Reported measurements

Experiments find that KCl (at 2000 nm, cubic, 298 K) has a refractive index of 1.4753.